Values from experiment

composition	formation enthalpy (experimental) [kJ/mol]
Pb(OH)2 (precipitated, 298 K)	-515.9
CoBr2 (298 K)	-221